formula, source, pressure derivative of the bulk modulus
"CaO (Pm-3m, B2, high-pressure phase, extrapolated to zero pressure, 298 K)", lab-measured, 3.5
NiTe, lab-measured, 4.9
"MgO (isothermal, 300 K)", lab-measured, 4.2
"Mg2SiO4 (Imma, polycrystal, wadsleyite, adiabatic, hydrous with 0.73 wt% H2O)", lab-measured, 4.8
"Mg2SiO4 (Pnma, forsterite, adiabatic modulus, 298 K)", lab-measured, 4.2
"Ir (Fm-3m, powder, fcc, 298 K)", lab-measured, 6
Hf, lab-measured, 4
RbCl (304 K), lab-measured, 5.5
"GeO2 (P42/mnm, rutile, adiabatic)", lab-measured, 6.2
"CaO (isothermal, 298 K)", lab-measured, 3.9
"KF (Fm-3m, rocksalt, adiabatic)", lab-measured, 5.3
CuGaS2 (gallite), lab-measured, 6.5
"BN (hexagonal, isothermal)", lab-measured, 20
NaF, lab-measured, 5.2
"Cu (Rydberg-Vinet fit, updated ruby pressure scale, 300 K)", lab-measured, 5.4
W (300 K), lab-measured, 4
"Ne (solid, extrapolated from 4.7-110 GPa data)", lab-measured, 9.2
"KCl (Fm-3m, rock salt, isothermal modulus, 295 K)", lab-measured, 5.4
Gd, lab-measured, 4.8
"Al2O3 (R-3c, corundum, from high-pressure experiments)", lab-measured, 3.9
KCl, lab-measured, 4.8
UAs (6-coordinated), lab-measured, 2.7
"Fe3C (Pnma, powder, cementite, compression to 73 GPa, 300 K)", lab-measured, 5.2
"NiI2 (Birch-Murnaghan fit, 300 K)", lab-measured, 4.8